## Cu5FeS4 (at 400 nm, bornite, mean over measurements, unpolarised, polished ore)
Experimental results
reflectance: 21 %

## Hf (at 476.8 nm, in the basal plane)
Experimental results
reflectance: 56 %

## Co (at 300 nm)
Experimental results
reflectance: 46 %

## Al (at 10000 nm)
Experimental results
reflectance: 99 %

## CuS (P63/mmc, at 625 nm, covellite, unpolarised, mean over many grain orientations, natural mineral)
Experimental results
reflectance: 9.4 %

## Au (at 514 nm)
Experimental results
reflectance: 64 %

## NiS2 (Pa-3, at 400 nm, vaesite)
Experimental results
reflectance: 35 %

## MgAl2O4 (Fd-3m, at 650 nm, spinel)
Experimental results
reflectance: 6.7 %

## Ag (film, at 400 nm, freshly evaporated mirror coating)
Experimental results
reflectance: 96 %

## PbS (galena, white light (3050 K source), relative to pyrite 54.5%, 298 K)
Experimental results
reflectance: 43 %

## Sn (film, at 165.3 nm, evaporated on glass, near-normal incidence, 298 K)
Experimental results
reflectance: 42 %

## TlAsS2 (P21/c, at 640 nm, lorandite, R2, maximum of anisotropic pair)
Experimental results
reflectance: 26 %

## Ag (film, at 650 nm, freshly evaporated mirror coating)
Experimental results
reflectance: 99 %

## Ge (Fd-3m, at 826.6 nm, diamond)
Experimental results
reflectance: 42 %

## Pd3Sb (at 660 nm, stibiopalladinite)
Experimental results
reflectance: 57 %

## MnS (Fm-3m, at 400 nm, alabandite)
Experimental results
reflectance: 31 %

## Bi2Te2S (R-3m, at 400 nm, tetradymite, R2, higher of the two polarised reflectances)
Experimental results
reflectance: 53 %

## Al (at 500 nm, commercial purity 99.5%)
Experimental results
reflectance: 90 %

## Rh (film, at 650 nm)
Experimental results
reflectance: 81 %

## Te (at 600 nm, approximate)
Experimental results
reflectance: 49 %

## TiO2 (at 15600 nm, reststrahlen peak maximum, 298 K)
Experimental results
reflectance: 85 %

## MnO (Fm-3m, at 650 nm, halite structure)
Experimental results
reflectance: 14 %

## NiSb (P63/mmc, at 650 nm, breithauptite, R'e, apparent extraordinary ray, along c)
Experimental results
reflectance: 51 %

## Ag2Te (at 470 nm, hessite, monoclinic)
Experimental results
reflectance: 38 %

## TlFe2S3 (at 640 nm, picotpaulite, R1, lower reflectance of polished section)
Experimental results
reflectance: 26 %

## Cd (at 589 nm)
Experimental results
reflectance: 85 %

## Ag0.75Al0.25 (film, at 379 nm, β, 298 K)
Experimental results
reflectance: 63 %

## Cu6TlSe4 (at 400 nm, sabatierite, R2 of anisotropic section)
Experimental results
reflectance: 32 %

## MgAl2O4 (spinel, visible light)
Experimental results
reflectance: 8 %

## Cu7Hg6 (at 420 nm, kolymite)
Experimental results
reflectance: 59 %

## Au (at 450 nm, 843 K)
Experimental results
reflectance: 39 %

## Ge (at 619.9 nm, derived from measured optical constants, 298 K)
Experimental results
reflectance: 50 %